Laboratory data

NaCa2Al5Si5O20(H2O)6 (thomsonite) | measured | density 2.373 g/cm³
Mg (polycrystal, extruded powder compact, 0.13% porosity) | measured | density 1.74 g/cm³